composition, source, Knoop hardness [kgf/mm²]
"Nb0.8Ti0.2 (annealed 12 h at 1500 C, aged at 300 C)", experimental, 330
ZnSe (Irtran-4), experimental, 250
"Al (Fm-3m, (110) face, fcc, along [1-11])", experimental, 15
"CdSe (P63mc, wurtzite)", experimental, 70